How wide is the band gap in Cs2AgTlBr6? It's 0.95 eV. E_g(Tl4GeSe4) = 1.6 eV.